Values from experiment

Fe (powder, α, minor phase in used catalyst, for Fe, 77 K) by measurement -> hyperfine field 342 kOe
Bi0.1Ca2.9Fe3.55V1.45O12 (Ia-3d, ceramic, garnet, octahedral site, for Fe, 298 K) by measurement -> hyperfine field 403.6 kOe
NpMn2 (for Np, 4.2 K) by measurement -> hyperfine field 400 kOe
EuAu5 (extrapolated to 0 K, for Eu) by measurement -> hyperfine field 274 kOe
NiFe0.5Cr1.5O4 (powder, spinel, tetrahedral A site, approximate, for Ni, 4.2 K) by measurement -> hyperfine field 630 kOe
EuCl2 (saturation value, Eu2+, Eu-151, for Eu) by measurement -> hyperfine field 315 kOe
Sm2Fe17N2.6 (18h site, for Fe, 85 K) by measurement -> hyperfine field 311 kOe
Fe5Ge3 (P63/mmc, B8_2, 2d site, for Fe, 4.2 K) by measurement -> hyperfine field 215 kOe
Co0.93Fe0.07Si (Co sites with Fe nearest neighbours, paramagnetic region, 1.5 kG applied, for Co, 0.037 K) by measurement -> hyperfine field 440 kOe
LiFeNi3TeO8 (orthorhombic spinel-derived, tetrahedral A site, for Fe, 77 K) by measurement -> hyperfine field 370 kOe
Co2FeGa (Co site, low temperature, field is negative, for Co) by measurement -> hyperfine field 182 kOe
CoCO3 (dilute Fe2+ impurity, 57Fe doped, for Fe, 4.9 K) by measurement -> hyperfine field 72 kOe